formula	cohesive energy (lab-measured) [kJ/mol]
Ra (enthalpy of atomisation at 298.15 K, 298.15 K)	159